- K0.30MoO3 (blue bronze): monoclinic angle β (lab-measured) 118 °
- Li4SiO4 (α, 298 K): monoclinic angle β (lab-measured) 99 °
- Pu (powder, β, I2/m setting, 366 K): monoclinic angle β (lab-measured) 93 °
- NdTl(PO3)4 (type IV): monoclinic angle β (lab-measured) 106 °
- U2(BO4)(PO4) (synthesized at high pressure (12.5 GPa)): monoclinic angle β (lab-measured) 103 °
- NiSO4(H2O)6 (monoclinic): monoclinic angle β (lab-measured) 98 °
- NaMg2Al3Si2O10(OH)2 (preiswerkite-1M): monoclinic angle β (lab-measured) 100 °
- Ca3(PO4)2 (monoclinic): monoclinic angle β (lab-measured) 126 °
- Ca2B5O9Cl(H2O) (hilgardite-4M): monoclinic angle β (lab-measured) 90 °
- CsMnF4(H2O)2 (C2/c setting, 298 K): monoclinic angle β (lab-measured) 122 °
- Pb4Sb6S13 (robinsonite, monoclinic): monoclinic angle β (lab-measured) 94 °
- Cu(PO3)2: monoclinic angle β (lab-measured) 110 °
- Ce0.08Zr0.92O2 (ceramic, monoclinic, athermal martensite, quenched from 1100 C to room temperature): monoclinic angle β (lab-measured) 99 °
- Na3InF6 (cryolite type): monoclinic angle β (lab-measured) 91 °
- PrB8O11(OH)5: monoclinic angle β (lab-measured) 90 °
- Na2MnPO4F (monoclinic): monoclinic angle β (lab-measured) 120 °
- Dy2O3 (monoclinic): monoclinic angle β (lab-measured) 100 °
- CaAl2O4 (monoclinic): monoclinic angle β (lab-measured) 90 °
- KAl7(NO3)4Cl2(OH)16(H2O)8 (sveite): monoclinic angle β (lab-measured) 92 °
- Ca5Si6O16(OH)2(H2O)5 (clinotobermorite): monoclinic angle β (lab-measured) 97 °
- Ti3O5 (λ): monoclinic angle β (lab-measured) 91 °
- Li2FeSiO4 (P2_1): monoclinic angle β (lab-measured) 99 °
- Pb3(SeO3)2I2 (monoclinic): monoclinic angle β (lab-measured) 93 °
- Fe3Se4 (monoclinic, I2/m setting, 371 K): monoclinic angle β (lab-measured) 92 °